formula & method & work function [eV] \\
\hline
U (Im-3m, γ) & experiment & 3.45 \\
K (average of literature values) & experiment & 2.22 \\
Ru & experiment & 4.68 \\
Cr (in vacuum) & experiment & 4.5 \\
Ir (Fm-3m, (111) face, fcc) & experiment & 5.76 \\
B (polycrystal, flagged as not well substantiated) & experiment & 4.45 \\
Co (Fm-3m, fcc) & experiment & 5 \\
W ((211) face, weighted mean of 78 and 295 K measurements) & experiment & 4.89 \\
Ce & experiment & 2.6 \\
Sc (P63/mmc, hcp) & experiment & 3.5 \\
Mo & experiment & 4.41 \\
SiC ((0001) face) & experiment & 4.3 \\